{"formula": "Ni55.2P1.9Sn42.9 (P63/mmc, powder, Ni3Sn2 HT, InNi2 type, composition by microprobe, in multiphase sample)", "source": "measured", "unit cell": "a = 4.038 Å, c = 5.128 Å"}
{"formula": "Ti2Be17 (P63/mmc, β, Th2Ni17 type)", "source": "measured", "unit cell": "a = 7.35 Å"}
{"formula": "PbLu0.5Ta0.5O3 (monoclinic perovskite)", "source": "measured", "unit cell": "a = 4.153 Å"}
{"formula": "PBr5 (orthorhombic)", "source": "measured", "unit cell": "a = 8.31 Å, b = 16.94 Å, c = 5.63 Å"}
{"formula": "NaAl3(PO4)2(OH)4(H2O)2 (wardite)", "source": "measured", "unit cell": "a = 7.04 Å, c = 18.88 Å"}
{"formula": "BiOCl (bismoclite)", "source": "measured", "unit cell": "a = 3.9 Å, c = 7.38 Å"}
{"formula": "La0.33TaO3 (tetragonal perovskite)", "source": "measured", "unit cell": "a = 3.92 Å, c = 7.88 Å"}
{"formula": "Fe2SiO4 (fayalite)", "source": "measured", "unit cell": "a = 4.818 Å, b = 10.471 Å, c = 6.086 Å"}
{"formula": "CaSiO3 (parawollastonite, monoclinic)", "source": "measured", "unit cell": "a = 15.417 Å, b = 7.321 Å, c = 7.066 Å"}
{"formula": "Er2Fe17N3", "source": "measured", "unit cell": "a = 8.61 Å, c = 8.46 Å"}
{"formula": "Ba2FeMoO6 (cubic double perovskite)", "source": "measured", "unit cell": "a = 8.07 Å"}
{"formula": "U4Ga20Pd11 (U4Ga20Ni11 type)", "source": "measured", "unit cell": "a = 21.255 Å, b = 4.295 Å, c = 15.765 Å"}
{"formula": "Mg3Si4O10(OH)2 (talc)", "source": "measured", "unit cell": "a = 5.27 Å, b = 9.12 Å, c = 18.85 Å"}
{"formula": "Al2SiO5 (kyanite)", "source": "measured", "unit cell": "a = 7.123 Å, b = 7.848 Å, c = 5.564 Å"}
{"formula": "LaCu4Al (P6/mmm, CaCu5 type)", "source": "measured", "unit cell": "a = 5.238 Å, c = 4.189 Å"}
{"formula": "U2N3 (α, Mn2O3 type, hyperstoichiometric U2N3+x)", "source": "measured", "unit cell": "a = 10.685 Å"}
{"formula": "MgAg (Pm-3m, CsCl type, 298 K)", "source": "measured", "unit cell": "a = 3.31 Å"}
{"formula": "NaAl3(PO4)2(OH)4 (brazilianite, monoclinic)", "source": "measured", "unit cell": "a = 11.245 Å"}
{"formula": "Pd2HfAl (Fm-3m, polycrystal, L2_1)", "source": "measured", "unit cell": "a = 6.37 Å"}
{"formula": "Na5Zr2F13 (monoclinic, low-temperature form)", "source": "measured", "unit cell": "a = 11.62 Å, b = 5.49 Å, c = 8.44 Å"}
{"formula": "Ca2Zn(AsO4)2(H2O)2 (gaitite)", "source": "measured", "unit cell": "a = 5.9 Å, b = 7.61 Å, c = 5.57 Å"}
{"formula": "Sn12Hg (γ, hexagonal)", "source": "measured", "unit cell": "a = 3.214 Å, c = 2.995 Å"}
{"formula": "Cs2TaCl6 (Fm-3m, K2PtCl6 type)", "source": "measured", "unit cell": "a = 10.32 Å"}
{"formula": "Fe2C (hexagonal)", "source": "measured", "unit cell": "a = 2.757 Å, c = 4.346 Å"}
{"formula": "BaIn0.5Nb0.5O3 (tetragonal perovskite, cell of 8 formula units)", "source": "measured", "unit cell": "c = 8.279 Å"}
{"formula": "NaBiS2 (LiFeO2 type)", "source": "measured", "unit cell": "a = 5.775 Å"}
{"formula": "Mn42Ti44O14 (Fd-3m, Fe3W3C type (eta-carbide))", "source": "measured", "unit cell": "a = 11.229 Å"}
{"formula": "NiTe2O5", "source": "measured", "unit cell": "a = 8.868 Å, b = 12.126 Å, c = 8.452 Å"}
{"formula": "U(UO2)3(PO4)2(OH)6(H2O)4 (vanmeersscheite)", "source": "measured", "unit cell": "a = 17.06 Å, b = 16.76 Å, c = 7.023 Å"}
{"formula": "Ca10(PO4)6(OH)2 (monoclinic, unique axis c setting, P21/b)", "source": "measured", "unit cell": "c = 6.881 Å"}
{"formula": "Cu5FeS4 (R3m, high-temperature bornite, rhombohedral, quenched, hexagonal axes)", "source": "measured", "unit cell": "a = 3.862 Å"}
{"formula": "NH4HF2 (orthorhombic, F5_8)", "source": "measured", "unit cell": "a = 8.17 Å, b = 8.416 Å, c = 3.676 Å"}